compound	superconducting temperature (measured) [K]
Mo26Re22Ru31Pd9Pt13C22 (fcc)	1.86